{"formula": "C3N4 (powder, graphitic, N 1s, C-N-C (sp2) nitrogen, for N)", "source": "lab-measured", "core-level binding energy [eV]": 398.7}
{"formula": "Ti3SiC2 (1s, for C)", "source": "lab-measured", "core-level binding energy [eV]": 281.8}
{"formula": "Cd (3d5/2, for Cd)", "source": "lab-measured", "core-level binding energy [eV]": 405.1}
{"formula": "Ni(OH)2 (film, Ni 2p, fitted component, electroplated Ni on carbon fibre, for Ni)", "source": "lab-measured", "core-level binding energy [eV]": 856.4}
{"formula": "Hg2Cl2 (calomel, 4f5/2, ref Au 4f7/2 84.0 eV, for Hg)", "source": "lab-measured", "core-level binding energy [eV]": 104.4}
{"formula": "Ag (4s, for Ag)", "source": "lab-measured", "core-level binding energy [eV]": 96.7}
{"formula": "Na2MoO4 (3p1/2, for Mo)", "source": "lab-measured", "core-level binding energy [eV]": 415}
{"formula": "LiOH (1s, for Li)", "source": "lab-measured", "core-level binding energy [eV]": 54.9}
{"formula": "Mg (Mg 2p, for Mg)", "source": "lab-measured", "core-level binding energy [eV]": 49.7}
{"formula": "Bi4Ti3O12 (ceramic, 2p3/2, C 1s reference 284.6 eV, for Ti)", "source": "lab-measured", "core-level binding energy [eV]": 459}
{"formula": "Tl (5d5/2, for Tl)", "source": "lab-measured", "core-level binding energy [eV]": 12.3}
{"formula": "Ce (5p, unsplit, for Ce)", "source": "lab-measured", "core-level binding energy [eV]": 20}